compound & method & nanoindentation hardness [GPa] \\
\hline
C0.74N0.26 (amorphous, film, sputtered at 30% N2/Ar, low density 1.2 g/cm3) & experiment & 12.5 \\
CrN (film) & experiment & 25 \\
Cu (film, 500 nm electroplated, aged 7 days in air, annealed 200 C then 250 C) & experiment & 1.32 \\
C (amorphous, indentation hardness; particles from ball-milled C60 at 8 GPa, 800 C) & experiment & 32 \\
ZrN (film, commercial PVD tool coating) & experiment & 20 \\
Si (film, undoped polysilicon, polished, 200 uN load, 298 K) & experiment & 12.3 \\
Si0.8Ge0.2 (polycrystal, n-type, spark plasma sintered) & experiment & 13.7 \\
Cr0.32Zr0.16N0.52 (film, sputtered film) & experiment & 32.1 \\
HfO2 (film, ion-beam sputtered, 150 nm on fused silica) & experiment & 11.2 \\
SiO2 (amorphous, fused silica) & experiment & 9.2 \\
Ti3SnC2 (polycrystal, 312 MAX phase, 3 mN load, grains in multiphase sample, histogram peak) & experiment & 15.7 \\
Si (substrate, load up to 100 uN, 298 K) & experiment & 13 \\
Al (film, 500 nm film on substrate, unaged, indentation depth 331 nm) & experiment & 0.95 \\
SiC (grains in sintered ceramic with 1 wt% CNT, mean of 50 and 100 mN indents, 298 K) & experiment & 30.2 \\
Al2O3 (film, ALD film on Si grown at 300 °C, at about 10 nm displacement, 298 K) & experiment & 10.5 \\
Al2O3 (sapphire) & experiment & 27.5 \\
FeSi2 (film, β, approximate, nanocrystalline sputtered 500 nm film) & experiment & 10 \\
C0.47H0.53 (amorphous, film, anode-mounted plasma-deposited a-C:H) & experiment & 0.77 \\
Ni0.802P0.198 (amorphous, film, electroless plated, at 50 nm indentation depth, 298 K) & experiment & 6.5 \\
TiN0.89 (Fm-3m, film, NaCl type, sputtered, -400 V substrate bias, 615 nm thick) & experiment & 12.5 \\
SiO2 (amorphous, film, PECVD, at 50 nm indentation depth, 298 K) & experiment & 9.5 \\
Ni (film, evaporated, 1 um film on Si, 298 K) & experiment & 5.2 \\
C0.60H0.40 (amorphous, film, hydrogenated amorphous carbon, PECVD below 300 C, high ion energy, sp3 rich; composition in atomic fractions) & experiment & 9.5 \\
Ni50Mn26.25Ga23.75 (Fm-3m, austenite, individual grain of a polycrystal, along [010], 298 K) & experiment & 3.7 \\